Experimental results

composition, source, hole mass [m_e]
"Ge (heavy holes, 4 K)", measured, 0.284
"ZnTe (cubic (Td), heavy holes)", measured, 0.6
"CdS (A valence band, in the basal plane, 298 K)", measured, 0.7
"Si (Fd-3m, diamond, density-of-states, heavy and light bands combined)", measured, 0.55
"GaN (P63mc, wurtzite, heavy hole, along c)", measured, 2.2
"InAs (F-43m, zinc blende, heavy holes)", measured, 0.36
"InSb (average over warped surface, heavy holes)", measured, 0.4
Ag2S (β), measured, 0.23
"PbS (from low-temperature measurements, transverse)", measured, 0.075
"HgCr2Se4 (Fd-3m, spinel, p-type, 298 K)", measured, 0.3
"GaP (along [111], light holes)", measured, 0.17
"GaAs (heavy hole, along [111])", measured, 0.8
CuBr (weighted average), measured, 1.4
"PbTe (Fm-3m, rock-salt, transverse)", measured, 0.022
"CoSb3 (skutterudite, approximate, p-type, from transport)", measured, 0.16
"GaP (F-43m, sphalerite, near k = 0 along [111], light holes)", measured, 0.17